Laboratory data

CsF (5p, relative to vacuum, charging corrected, for Cs) by measurement -> core-level binding energy 15.9 eV
ZrO2 (film, 1s, lower-energy of two fitted components, for O) by measurement -> core-level binding energy 529.6 eV
Pt (4d5/2, for Pt) by measurement -> core-level binding energy 314 eV
CuS (Cu 2p3/2, lower of two peaks, C 1s = 285 eV reference, for Cu) by measurement -> core-level binding energy 932.7 eV
Cs (3s, for Cs) by measurement -> core-level binding energy 1211 eV
HfO2 (film, 4f7/2 (lower-energy peak of 4f doublet), film described as fully oxidized HfOx, for Hf) by measurement -> core-level binding energy 17.1 eV
LiCl (2s, for Cl) by measurement -> core-level binding energy 269.8 eV
Bi (4p1/2, for Bi) by measurement -> core-level binding energy 805.8 eV
Ni(OH)2 (2p3/2, for Ni) by measurement -> core-level binding energy 856.2 eV
Cr (2p3/2, for Cr) by measurement -> core-level binding energy 574.1 eV
Ce (4p1/2, for Ce) by measurement -> core-level binding energy 224 eV
C2F (graphite fluoride (C2F)n, 1s, lower of two peaks, referenced to graphite C 1s 284.2 eV, for C) by measurement -> core-level binding energy 288.5 eV
In (N4,5 (4d), for In) by measurement -> core-level binding energy 16 eV
MoS2 (molybdenite, 2p3/2, nanosheets, for S) by measurement -> core-level binding energy 161.7 eV
TiO2 (film, 2p1/2, in passive film on Ti-6Al-4V, for Ti) by measurement -> core-level binding energy 464.3 eV
Na (2p1/2, relative to Fermi level, for Na) by measurement -> core-level binding energy 30.7 eV
MnO2 (λ (spinel), 2p3/2, first of two components, for Mn) by measurement -> core-level binding energy 642 eV
Cd (3s, for Cd) by measurement -> core-level binding energy 772 eV
SiC (film, 2p, about one monolayer or less on Si, grown at 950 C, slightly Si-rich, for Si) by measurement -> core-level binding energy 100.5 eV
SiO2 (1s, C 1s = 284.4 eV reference, for O) by measurement -> core-level binding energy 532.65 eV
MoO3 (3d3/2, for Mo) by measurement -> core-level binding energy 236.2 eV
NiCo2O4 (spinel, Ni 2p3/2, Ni3+ component, for Ni) by measurement -> core-level binding energy 855.9 eV
Zn (2s, apparently relative to vacuum level, for Zn) by measurement -> core-level binding energy 1200.5 eV
In2S3 (3d5/2, for In) by measurement -> core-level binding energy 444.4 eV
KNO3 (2p3/2, for K) by measurement -> core-level binding energy 293.8 eV
SnO2 (O 1s, charge referenced to adventitious C 1s at 284.6 eV, for O) by measurement -> core-level binding energy 530.1 eV
Be (1s, K edge relative to Fermi level, from X-ray absorption not XPS, for Be) by measurement -> core-level binding energy 111.8 eV
PrH3 (5p3/2, for Pr) by measurement -> core-level binding energy 19.8 eV
GaAs (3d, chemically etched surface, for Ga) by measurement -> core-level binding energy 19.3 eV
FeO (2p1/2, for Fe) by measurement -> core-level binding energy 722.3 eV
SnO2 (3s, for Sn) by measurement -> core-level binding energy 885 eV
Li1.2Mn0.54Ni0.13Co0.13O2 (layered, 2p3/2, Co3+, for Co) by measurement -> core-level binding energy 779.9 eV